Measured properties

| composition | thermal conductivity [W/(cm K)], experimental |
|---|---|
| Y3Al5O12 (Ia-3d, garnet, doped with 1 at% Nd, 200 K) | 0.21 |
| Al2O3 (sapphire, Ti-doped laser crystal) | 0.35 |
| C (Fd-3m, diamond, Type I, gem quality, 5% error, 210 K) | 7.2 |
| Si (100 K) | 8.8 |
| SiC (F-43m, polycrystal, 3C, 298 K) | 3.2 |
| BN (F-43m, polycrystal, cubic, peak value over temperature; compact pressed at 2440 C for 4-6 min) | 9 |
| Mg (high-purity specimen, 200 K) | 1.6 |
| Al (purity at least 99.9%, 500 K) | 2.4 |